{"formula": "ZnO (hexagonal)", "source": "lab-measured", "piezoelectric coefficient e15 [C/m²]": -0.48}
{"formula": "ZnO (film)", "source": "lab-measured", "piezoelectric coefficient e15 [C/m²]": -0.45}
{"formula": "CdS (298 K)", "source": "lab-measured", "piezoelectric coefficient e15 [C/m²]": -0.21}
{"formula": "LiNbO3", "source": "lab-measured", "piezoelectric coefficient e15 [C/m²]": 3.6}
{"formula": "Pb(Mg0.2167Nb0.4333Ti0.35)O3 (ceramic, poled, derived from measured d and compliances, 298 K)", "source": "lab-measured", "piezoelectric coefficient e15 [C/m²]": 28}